Task: give the experimental result for Al2O3 (P63mc, κ', 298 K).
Answer: density 3680 kg/m³